compound	piezoelectric coefficient d33 (experimental) [pC/N]
BiFeO3 (ceramic, doped with 0.25 at.% Co and 0.25 at.% Ti)	40
Pb3ZnNb2O9 (rhombohedral, field along [111] polar axis, saturated region, along [111])	83
Ba0.07K0.45Bi0.47TiO3 (ceramic, 298 K)	140
(K0.44Na0.52Li0.04)(Nb0.84Ta0.10Sb0.06)O3 (ceramic, non-textured)	300